BaTiF5 | measured | melting point 890 °C
XeO2F2 (solid) | measured | melting point 31 °C
AgI | measured | melting point 558 °C
MnSiO3 (incongruent) | measured | melting point 1291 °C
ClO2 (solid) | measured | melting point -59 °C
Be3N2 (Ia-3, α, Mn2O3 type) | measured | melting point 2200 °C
NiAs (niccolite) | measured | melting point 968 °C
Ti0.85Ru0.15 (bcc, congruent minimum of solid solution) | measured | melting point 1550 °C
Pb | measured | melting point 334 °C
As2S3 | measured | melting point 307 °C
Er | measured | melting point 1522 °C
Rh | measured | melting point 1950 °C
Zr5Si4 (high-temperature phase) | measured | melting point 2250 °C
Cr3Si (Pm-3n, A15) | measured | melting point 1750 °C
(NH3OH)HSO4 | measured | melting point 57 °C
HBr(H2O)2 (solid) | measured | melting point -11 °C